In the laboratory, Ho (P63/mmc, hcp, Curie-Weiss fit above 140 K, along a) shows a Curie-Weiss temperature of 88 K.